Laboratory data

TaB2 | measured | Vickers hardness 20.58 GPa
Si3N4 (ceramic, 0.5 kg load, sintered with alumina and yttria additives, 298 K) | measured | Vickers hardness 18.7 GPa
AlN | measured | Vickers hardness 12.5 GPa
NaCl | measured | Vickers hardness 0.166 GPa